Measurements on Cu3PS2.36Se1.64 (P to mixed chalcogen site 2, for P-(S,Se)) yield a bond length of 2.134 Å.
By experiment, one obtains for Mg3Al2Si3O12 (Ia-3d, garnet (pyrope), mean over coordination polyhedron, for Mg-O) a bond length of 2.269 Å.